composition, source, piezoelectric coefficient e15 [C/m²]
ZnO, measured, -0.59
"LiNbO3 (Z-cut, standard crystal axes)", measured, 3.7
(Pb(Zn0.3333Nb0.6667)O3)0.92(PbTiO3)0.08 (poled along pseudocubic [001]), measured, 10.1
PbTiO3, measured, 4.4
"BaTiO3 (ceramic, poled ceramic, poling axis = 3)", measured, 11.4
"BaTiO3 (ceramic, perovskite, poled ceramic, sample II, derived from measured d and compliances, 298 K)", measured, 11.4
AlN (wurtzite), measured, -0.48
LiTaO3, measured, 2.609